Measured properties

[experimental] PbMoO4 (tetragonal 4/m): elastic constant C16 = 13.6 GPa
[experimental] CaMoO4: elastic constant C16 = 13 GPa
[experimental] CaWO4 (293 K): elastic constant C16 = 22.1 GPa
[experimental] SrMoO4: elastic constant C16 = 12.09 GPa
[experimental] YLiF4: elastic constant C16 = -7.7 GPa
[experimental] PbMoO4 (I41/a, wulfenite, 298 K): elastic constant C16 = -13.6 GPa
[experimental] PbMoO4 (wulfenite, 298 K): elastic constant C16 = -15.8 GPa